## Si (intrinsic diffusion, for B)
Measured results
diffusion prefactor D0: 1 cm²/s